Values from experiment

[measured] HoBa2Cu3O7 (oxygen content 7-δ): unit cell = c = 11.676 Å
[measured] CoSc (Pm-3m, CsCl type): unit cell = a = 3.145 Å
[measured] V2O5 (powder): unit cell = a = 11.513 Å, b = 3.565 Å, c = 4.372 Å
[measured] Cs2Pd(CN)4(H2O) (hexagonal): unit cell = a = 9.704 Å, c = 19.388 Å
[measured] GaP0.8As0.2: unit cell = a = 5.489 Å
[measured] ZrSbRh (F-43m, MgAgAs type (half-Heusler)): unit cell = a = 6.261 Å
[measured] InSb0.85Te0.15 (F-43m, polycrystal, zincblende): unit cell = a = 6.43 Å
[measured] SiP2 (Pa-3, pyrite): unit cell = a = 5.705 Å
[measured] Ir2Zr (Fd-3m, C15): unit cell = a = 7.359 Å
[measured] (NH4)2Ge(S2O7)3 (trigonal, 153 K): unit cell = a = 9.662 Å, c = 11.103 Å
[measured] BaMnO3 (low-temperature, BaNiO3 type, hexagonal axes, true symmetry uncertain): unit cell = a = 5.672 Å
[measured] Ba2Co2Fe12O22 (Y-type): unit cell = a = 5.88 Å, c = 43.5 Å
[measured] Ta1.88Al0.12O4.88 (powder, L-Ta2O5 related, incommensurately modulated, average subcell of incommensurate structure, 1263 K): unit cell = a = 6.268 Å, b = 3.667 Å, c = 3.878 Å
[measured] Mn (film, body-centered tetragonal, pseudomorphic on V(001), up to 15 A thick): unit cell = a = 3.023 Å, c = 2.92 Å
[measured] PrInAu (P-62m, powder, Fe2P type): unit cell = a = 7.7 Å
[measured] ScNiGe (TiNiSi type): unit cell = a = 6.454 Å, b = 4.071 Å, c = 7.068 Å